Values from experiment

Experiment gives BaCl2 a heat of fusion of 15.85 kJ/mol.

Experiment gives Ar (solid) a heat of fusion of 1.214 kJ/mol.

Experiment gives InI a heat of fusion of 17.3 kJ/mol.

Experiment gives CsF (Fm-3m, B1) a heat of fusion of 21.7 kJ/mol.

Experiments find that NaCl has a heat of fusion of 28.46 kJ/mol.

Experiments find that H2 (solid, tritium isotope, T2) has a heat of fusion of 0.25 kJ/mol.

Experiments find that MgO (Fm-3m, periclase) has a heat of fusion of 77.82 kJ/mol.

Experiments find that CO (β (hexagonal)) has a heat of fusion of 0.8356 kJ/mol.